{"formula": "MgO (at 8000 nm, Irtran 5 material, 293 K)", "source": "measured", "refractive index": 1.4824}
{"formula": "C (Fd-3m, film, at 590 nm, diamond, high-quality polycrystalline CVD film)", "source": "measured", "refractive index": 2.4}
{"formula": "Fe3(PO4)2(H2O)8 (C2/m, at 589 nm, vivianite, least principal value)", "source": "measured", "refractive index": 1.579}
{"formula": "SnO2 (P42/mnm, at 589 nm, cassiterite, along c)", "source": "measured", "refractive index": 2.097}
{"formula": "H3BO3 (at 589 nm, triclinic, greatest principal value)", "source": "measured", "refractive index": 1.462}
{"formula": "PbSiO3 (at 589 nm, middle principal value)", "source": "measured", "refractive index": 1.961}
{"formula": "Pb2(UO2)3(PO4)2(OH)4(H2O)3 (at 589 nm, dumontite, least principal value)", "source": "measured", "refractive index": 1.85}
{"formula": "ZnS (P63mc, wurtzite, average between LO phonon and gap (n infinity), 298 K)", "source": "measured", "refractive index": 2.26}
{"formula": "AgGaSe2 (I-42d, at 5300 nm, chalcopyrite, in the basal plane)", "source": "measured", "refractive index": 2.614}
{"formula": "H2O (ice, violet light)", "source": "measured", "refractive index": 1.317}
{"formula": "Ca2SiO4 (Pnma, at 589 nm, γ, middle principal value)", "source": "measured", "refractive index": 1.645}
{"formula": "Na6(SO4)2ClF (at 589 nm, sulfohalite)", "source": "measured", "refractive index": 1.455}
{"formula": "LiYF4 (Nd-doped, along c, 298 K)", "source": "measured", "refractive index": 1.47}
{"formula": "Ca2P2O7 (at 589 nm, in the basal plane)", "source": "measured", "refractive index": 1.63}
{"formula": "CuCl2(H2O)2 (at 589 nm, orthorhombic, least principal value)", "source": "measured", "refractive index": 1.644}
{"formula": "Mg2(UO2)(CO3)3(H2O)18 (at 589 nm, bayleyite, middle principal value)", "source": "measured", "refractive index": 1.492}